Laboratory data

When ErB66 (cubic) is measured, the density is 2.73 g/cm³.
Researchers measured GdI3 (BiI3 type, doped with 2% Ce) and found that its density is 5.22 g/cm³.
Researchers measured SrO2 (I4/mmm, tetragonal) and found that its density is 4.71 g/cm³.
Researchers measured Eu2GeSe5 and found that its density is 6.34 g/cm³.
Researchers measured Ge (amorphous, film, sputtered at 600 K substrate temperature, may contain microvoids) and found that its density is 5.17 g/cm³.
Researchers measured FeAs (orthorhombic) and found that its density is 7.85 g/cm³.
When Al2SiO5 (Pnnm, andalusite, specific gravity) is measured, the density is 3.15 g/cm³.
When ZnSnSb2 (298 K) is measured, the density is 5.67 g/cm³.